Values from experiment

Experiments find that Tl2S (R-3, at 589 nm, carlinite, R2, higher of the bireflectance pair) has a reflectance of 40.6 %. Experiments find that PtAs2 (at 460 nm, sperrylite) has a reflectance of 55 %. Experiments find that Cu (at 308 nm) has a reflectance of 36 %. Experiment gives Al (film, at 650 nm) a reflectance of 90.5 %. Experiment gives OsS2 (Pa-3, at 700 nm, erlichmanite (pyrite type), natural mineral with minor Rh and Ir) a reflectance of 39.9 %. Experiment gives TlAg2Au3Sb10S10 (at 700 nm, criddleite, R1, lower reflectance of anisotropic section) a reflectance of 32.5 %. Experiments find that Fe2O3 (hematite, white-light average, not a single wavelength) has a reflectance of 29 %. Experiment gives Ag (film, at 600 nm, freshly evaporated mirror coating, 293 K) a reflectance of 97.5 %. Experiments find that Cr (at 2000 nm, polished surface) has a reflectance of 70 %. Experiments find that Co3Se4 (Fd-3m, at 640 nm, bornhardtite) has a reflectance of 50.8 %. Experiment gives PbAs2S4 (P21/c, at 580 nm, sartorite, R2, polished section) a reflectance of 37 %. Experiments find that Fe (at 2000 nm) has a reflectance of 80.5 %.